Measured properties

Si (p-type, with Ti) was studied experimentally, and its Schottky barrier for holes equals 0.6 eV.
As measured, Si (p-type Si, C54 silicide, with TiSi2) is found to have a Schottky barrier for holes of 0.51 eV.
GaN (chemically cleaned, air-exposed surface, with Pt) was studied experimentally, and its Schottky barrier for holes equals 1.4 eV.
SiC (P63mc, 6H, p-type, with Au, 300 K) was studied experimentally, and its Schottky barrier for holes equals 1.45 eV.